Laboratory data

composition	microindentation hardness (experimental) [kgf/mm²]
MoB2 (hexagonal)	1280
Al2O3 (α)	3000
CrSi (load 50 g)	1005
Fe (film, deposited at 700 C, 298 K)	75
MoB (α, 50 g load)	2350
TiN (cubic)	1990
SiO2 (quartz)	1120
TaC0.95 (γ)	1470
Mo5Si3 (T1 tetragonal, 100 g load)	1170
TaB2 (120 g load)	2000
Si3N4 (ceramic)	3300
W2C (P63/mmc, L'3 type, hexagonal, 50 g load)	1990
TiC (film, deposited at 830 °C, 298 K)	2955
Cr5Si3 (T1 tetragonal, 100 g load)	1280
SiC (P63mc, 6H)	3340
TiSi2 (orthorhombic)	620
TiC (20 g load)	3200
AgI	7
Mo2C	1800
Bi2Te4Ge	47
CoSbS (Pbca, paracostibite, 15 g load)	1009
VC (film, carbide layer grown on V at 1300-1400 C)	1970
W (metal substrate under boride layer)	300
ScAl3 (load 50 g)	380
WC (simple hexagonal, 50 g load)	1730
CoB (film, boride diffusion layer grown on the metal)	1850
WB (load 50 g)	3700
Ti0.78W0.22C (carbide phase in cemented carbide, nominal composition)	2200
TaC (NaCl type)	1800
Zr0.88Y0.24O2.12 (cubic, load 200 g, along [100])	1694
YC2 (load 400 g)	400
YB6	2575